Experimental results

composition	melting point (measured) [°C]
Al	660
SiO2 (silica sand)	1710
CaZn5 (hexagonal)	680
TlGeTe3 (incongruent)	330
CsHg2I5	233
B2F4	-56
CuBr	487
TaB2 (approximate)	3100
MgGa2O4 (Fd-3m, spinel)	1950
SnI2 (monoclinic)	320
Ni3B (orthorhombic)	1160
MnTiO3 (R-3, pyrophanite)	1400